Values from experiment

| formula | activation energy of ionic conduction [eV], measured |
|---|---|
| HSbP2O8(H2O)4 (for H) | 0.2 |
| (NH4)1.00(H3O)0.67Mg0.67Al10.33O17 (β″-alumina, y = 0.67, before heating at 280 °C, for H, 298 to 443 K) | 0.27 |
| Ag4Co7(AsO4)6 (for Ag) | 0.61 |
| Ag1.5Ga0.83P2S6 (amorphous, bulk glass, for Ag) | 0.47 |